Measured properties

U (polycrystal, alpha, 297 K) by measurement -> heat capacity 28 J/(mol K)